Values from experiment

composition & method & defect level above the valence band [meV] \\
\hline
SiC (R3m, 15R, acceptor, second hexagonal site, for Ga) & experiment & 282 \\
ZnSe (film, acceptor, from free-to-bound transition, for N, 10 K) & experiment & 109 \\
GaAs (acceptor, very dilute Mn limit, for Mn) & experiment & 110 \\
CdTe (acceptor, A center, Ga on Cd site, for Cd vacancy-Ga complex) & experiment & 131 \\
GaN (film, acceptor, optical binding energy from donor-acceptor pair band, for Mg) & experiment & 265 \\
InP (acceptor, P site, for C, 4.2 K) & experiment & 41.5 \\
Si (acceptor, ground state, for In) & experiment & 151 \\
ZnSe (acceptor, Zn site, approximate, for Na) & experiment & 114 \\
Si (acceptor, for Al) & experiment & 68.7 \\
GaAs (acceptor, for Cu) & experiment & 470 \\
C (Fd-3m, diamond, acceptor, activation energy, approximate, for B) & experiment & 370 \\
SiC (R3m, 15R, acceptor, c-site, for Al, 4 K) & experiment & 223 \\